What is the gap of silver gallium ditelluride (AgGaTe2)? It is approximately 1.32 eV.

Silver bromide (AgBr) exhibits a gap of about 2.6 eV.

Silver bismuth telluride (AgBiTe2) has a 0.3 eV gap.

$E_g$(Ag2BaSiS4) = 2.2 eV.